Reported measurements

composition & method & core-level binding energy [eV] \\
\hline
Yb (5s, for Yb) & experiment & 53 \\
Zr(OH)4 (Zr 3d5/2, for Zr) & experiment & 183.6 \\